formula & method & monoclinic angle β [°] \\
\hline
Nd3Br(SiS4)2 & experiment & 98 \\
KMg3AlSi3O10F2 (fluorophlogopite, 298 K) & experiment & 100 \\
Sr2MnUO6 (powder, perovskite) & experiment & 90 \\
Ag2S (β, monoclinic) & experiment & 100 \\
(NH4)Fe2(OH)(PO4)2(H2O)2 (spheniscidite) & experiment & 103 \\
Ba(ClO3)2(H2O) (monoclinic) & experiment & 94 \\
TlFeSe2 (monoclinic) & experiment & 119 \\
Cd2.8Bi8.1S15 (pavonite homologue N=2,3) & experiment & 98 \\
Ca3Al6Si18O48(H2O)16 (epistilbite) & experiment & 125 \\
Ca3Co4O9 (misfit-layered monoclinic) & experiment & 98 \\
NiPS3 (monoclinic) & experiment & 107 \\
Na0.92K0.04Ca0.02Al1.99Fe0.03Mg0.01Al1.06Si2.94O10(OH)2 (paragonite 2M1) & experiment & 94 \\